CdSe (hexagonal) | measured | electron affinity 4.95 eV
C (film, diamond, H-terminated CVD diamond surface) | measured | electron affinity -0.8 eV
AlN (film, air-exposed epitaxial film, unchanged after sputter and anneal; assumes 6.3 eV gap) | measured | electron affinity 3.2 eV
InSb ((110) face) | measured | electron affinity 4.59 eV
GaSb | measured | electron affinity 4.1 eV
In0.53Ga0.47As | measured | electron affinity 4.6 eV
AlSb (F-43m, zincblende) | measured | electron affinity 3.65 eV
CdS | measured | electron affinity 4.79 eV